Reported measurements

[measured] FeTiO3 (ilmenite, natural mineral, mean of reported values): Vickers hardness = 629 kgf/mm²
[measured] Ta0.97W0.03 (polycrystal, HV1, strip annealed 1150 °C 35 min): Vickers hardness = 127 kgf/mm²
[measured] Al2O3 (ceramic, white cutting-tool ceramic, 1 kg load, 10 s, 873 K): Vickers hardness = 1150 kgf/mm²
[measured] ThC2 (α): Vickers hardness = 600 kgf/mm²
[measured] Nb (Im-3m, polycrystal, bcc, commercial sheet, annealed at 1100 C, 293 K): Vickers hardness = 94 kgf/mm²
[measured] TiO2 (film, plasma-sprayed coating, 5.4% porosity, 0.05 kgf load): Vickers hardness = 962 kgf/mm²
[measured] PbS (Fm-3m, NaCl type): Vickers hardness = 92 kgf/mm²
[measured] Pt (Fm-3m, fcc, annealed): Vickers hardness = 37 kgf/mm²